## Pt (polycrystal, melted, annealed, 298 K)
Measured results
Vickers hardness: 40 kgf/mm²

## Au0.755Ag0.130Pd0.115 (polycrystal, annealed, composition converted from wt%)
Measured results
Vickers hardness: 45 kgf/mm²

## FeO(OH) (goethite, natural mineral, mean of reported values)
Measured results
Vickers hardness: 659 kgf/mm²

## Mo (annealed)
Measured results
Vickers hardness: 210 kgf/mm²

## Rh (polycrystal, vacuum-annealed)
Measured results
Vickers hardness: 110 kgf/mm²

## TiB2
Measured results
Vickers hardness: 4200 kgf/mm²

## Cr3C2 (approximate, bulk or coating)
Measured results
Vickers hardness: 1300 kgf/mm²

## ZrC (face-centred cubic)
Measured results
Vickers hardness: 2840 kgf/mm²

## Ag (soft condition)
Measured results
Vickers hardness: 30 kgf/mm²

## Ni3S2 (20 g load)
Measured results
Vickers hardness: 226 kgf/mm²

## C (Fd-3m, (001) face, diamond, natural type IIa, 1 kg load, along <100>, 293 K)
Measured results
Vickers hardness: 10500 kgf/mm²

## Au0.698Pt0.302 (annealed above 1000 C and quenched)
Measured results
Vickers hardness: 120 kgf/mm²

## FeSb2S4 (berthierite, natural mineral, mean)
Measured results
Vickers hardness: 171 kgf/mm²

## Pd2As (P2/m, palladoarsenide, average, 20 g load)
Measured results
Vickers hardness: 326 kgf/mm²

## Cr7C3 (film, CVD coating on X155CrVMo12-1 steel, HV0.03)
Measured results
Vickers hardness: 1540 kgf/mm²

## ZrB2 (hexagonal)
Measured results
Vickers hardness: 2200 kgf/mm²

## TiN
Measured results
Vickers hardness: 2000 kgf/mm²

## Fe75Al12Ge13 (Fm-3m, D0_3)
Measured results
Vickers hardness: 413 kgf/mm²

## Cu (film, electroplated copper test block, 100 gf load)
Measured results
Vickers hardness: 116 kgf/mm²

## Fe80B20 (amorphous)
Measured results
Vickers hardness: 1080 kgf/mm²

## Pu (99.9% pure)
Measured results
Vickers hardness: 260 kgf/mm²

## VC (film, 20 um diffusion layer on vanadised steel, surface hardness, 0.2 kgf load)
Measured results
Vickers hardness: 2400 kgf/mm²

## CoCrFeMnNi (polycrystal, fcc, laser printed, annealed 800 C 3 h, water-quenched, 298 K)
Measured results
Vickers hardness: 229 kgf/mm²

## Mo0.8424Os0.1576 (186 K)
Measured results
Vickers hardness: 615 kgf/mm²